{"formula": "C (Fd-3m, diamond, CVD diamond, 473 K)", "source": "lab-measured", "thermal conductivity [W/(cm K)]": 11}